Reported measurements

Q: What defect level above the valence band has been measured for GaAs (for Ga antisite)?
A: 0.077 eV.